Experimental results

formula	Young's modulus (measured) [GPa]
InP (F-43m, zincblende, derived from measured elastic constants, along [001], 300 K)	61
Ti (99.0% purity, 298 K)	110